composition	Vickers hardness (lab-measured) [GPa]
Ti3AlC2 (polycrystal, bulk, grain size 25 um)	3.5
Pt0.8Ir0.2 (annealed)	1.8
C60 (fcc three-dimensional polymer, high-pressure high-temperature polymerized, lattice constant 12.9 A)	70
ZrO2 (P42/nmc, ceramic, tetragonal, 50 kg load, >88% tetragonal at polished surface, rest mainly monoclinic)	11.7
SiC (ceramic)	28
Si3N4 (ceramic, ceramic grade optimized for toughness)	15.3
ThO2	9.31
BN (F-43m, cubic)	63